Experiments find that Ga2S3 (α, ordered defect wurtzite) has a unit cell of a = 6.37 Å, c = 18.05 Å.
Experiments find that CaTl3 (cubic) has a unit cell of a = 4.8 Å.
Experiment gives NaF (Fm-3m, NaCl type) a unit cell of a = 4.63 Å.
Experiment gives Ti2ZrHf0.5VNb0.5Al0.5 (Im-3m, polycrystal, bcc, as-cast, arc-melted) a unit cell of a = 3.32 Å.
Experiments find that Na4FeSbO6 (P3112) has a unit cell of a = 5.42 Å, c = 16.27 Å.
Experiment gives Zr(HAsO4)2(H2O) (powder, α) a unit cell of a = 9.15 Å, b = 5.38 Å, c = 16.61 Å.
Experiments find that TlSmS2 (R-3m, alpha-NaFeO2 type) has a unit cell of a = 4.13 Å, c = 22.25 Å.
Experiment gives Ta2C (Mo2C type) a unit cell of a = 3.1 Å.